compound	superconducting temperature (lab-measured) [K]
YNi2B2C (I4/mmm, LuNi2B2C type)	15.6
ZrNi1.5V0.5 (Fd-3m, Cu2Mg type)	0.43